RhSb3 (Im-3, skutterudite, 298 K) | measured | density 7.9 g/cm³